By experiment, one obtains for Al (typical value, 298 K) a thermal conductivity of 230 W/(m K).
By experiment, one obtains for TiC (1239 K) a thermal conductivity of 41 W/(m K).
By experiment, one obtains for BeO (ceramic, sample density 2.8 g/cm3, approximate, 2073 K) a thermal conductivity of 15 W/(m K).
By experiment, one obtains for Ti (commercially pure, grade 1, 298 K) a thermal conductivity of 16 W/(m K).
Measurements on Nd2S3 (cubic) yield a thermal conductivity of 3.84 W/(m K).
Measurements on Ga (along a, 293 K) yield a thermal conductivity of 40.82 W/(m K).
By experiment, one obtains for Pr0.9Fe4Sb12 (filled skutterudite, 298 K) a thermal conductivity of 3.6 W/(m K).
Measurements on SiC (ceramic, liquid-phase-sintered) yield a thermal conductivity of 77 W/(m K).
By experiment, one obtains for CoSb1.5Ge0.75Te0.75 (skutterudite, lattice part, 298 K) a thermal conductivity of 3.82 W/(m K).
By experiment, one obtains for CdS (along c, 300 K) a thermal conductivity of 20 W/(m K).
By experiment, one obtains for ZnS (F-43m, polycrystal, zincblende, CVD multispectral grade, 298 K) a thermal conductivity of 27 W/(m K).
Measurements on Al2O3 (polycrystal, 1200 K) yield a thermal conductivity of 6.58 W/(m K).
By experiment, one obtains for Pt (293 K) a thermal conductivity of 71.2 W/(m K).
Measurements on Si (233 K) yield a thermal conductivity of 236 W/(m K).
Measurements on K2Cr2O7 (polycrystal, triclinic, 298 K) yield a thermal conductivity of 2.1 W/(m K).
Measurements on Tl (298 K) yield a thermal conductivity of 46 W/(m K).
By experiment, one obtains for Mg2SiO4 (ceramic, olivine, corrected to zero porosity, 373 K) a thermal conductivity of 5.379 W/(m K).
By experiment, one obtains for AlN (P63mc, ceramic, wurtzite, millimetre-wave sintered with Yb2O3 additive) a thermal conductivity of 210 W/(m K).
By experiment, one obtains for Ta (Im-3m, bcc, 298 K) a thermal conductivity of 55.6 W/(m K).
By experiment, one obtains for B4C (ceramic, 3% porosity, 1200 K) a thermal conductivity of 12.5 W/(m K).
Measurements on Zn (293 K) yield a thermal conductivity of 116.3 W/(m K).
By experiment, one obtains for Cu (373.2 K) a thermal conductivity of 379.9 W/(m K).
By experiment, one obtains for NaNO3 (solid phase) a thermal conductivity of 0.6 W/(m K).
By experiment, one obtains for MgAl2O4 (Fd-3m, spinel, 343 K) a thermal conductivity of 11.7 W/(m K).